Reported measurements

## UHg4 (incongruent, peritectic decomposition)
Experimental results
melting point: 360 °C

## Bi2Te3
Experimental results
melting point: 584.5 °C